Mg0.8Cd0.2Fe1.94Sm0.06O4 (Fd-3m, ceramic, spinel, sintered with 2.5 wt% Bi2O3 aid) by measurement -> unit cell a = 8.483 Å
Tm2Cu2O5 (powder) by measurement -> unit cell a = 10.741 Å, b = 12.371 Å, c = 3.459 Å
Al2O3 (theta) by measurement -> unit cell a = 11.24 Å, c = 11.74 Å
Mn3B4 (D7_b (Ta3B4 type)) by measurement -> unit cell a = 3.035 Å, b = 12.838 Å, c = 2.96 Å